Laboratory data

## CuO (2p, for Cu)
Lab-measured results
core-level binding energy: 933.8 eV

## Lu (4s, for Lu)
Lab-measured results
core-level binding energy: 506 eV

## Ta (5p3/2, for Ta)
Lab-measured results
core-level binding energy: 34 eV

## FeS1.1 (Fe 2p3/2, lower of two peaks, C 1s = 285 eV reference, for Fe)
Lab-measured results
core-level binding energy: 708.2 eV

## PdCl2 (Cl 2p, C 1s reference 285.0 eV, for Cl)
Lab-measured results
core-level binding energy: 199.3 eV

## K (2p1/2, relative to vacuum level, for K)
Lab-measured results
core-level binding energy: 299 eV

## SiC (F-43m, film, 3C, 2p, for Si)
Lab-measured results
core-level binding energy: 100.2 eV

## Ho(IO3)3 (4f, ionization energy from vacuum level, main peak, for Ho)
Lab-measured results
core-level binding energy: 17.8 eV

## Pr (5p3/2, for Pr)
Lab-measured results
core-level binding energy: 18.4 eV

## Co (2s, for Co)
Lab-measured results
core-level binding energy: 926.6 eV

## Cu2ZnSnS4 (film, 2p3/2; pulsed laser deposited, annealed, for Cu)
Lab-measured results
core-level binding energy: 933 eV

## ZrO2 (3p1/2, for Zr)
Lab-measured results
core-level binding energy: 346 eV

## WO3 (4f7/2, W6+ literature value, for W)
Lab-measured results
core-level binding energy: 35.8 eV

## CdPdF4 (3d3/2, for Cd)
Lab-measured results
core-level binding energy: 412.7 eV

## SnCl2 (Sn 3d5/2, referenced to Au 4f5/2 at 87.0 eV, for Sn)
Lab-measured results
core-level binding energy: 485.8 eV

## BiOCl0.5Br0.5 (powder, 1s, lattice oxygen, nanosheets, for O)
Lab-measured results
core-level binding energy: 530.2 eV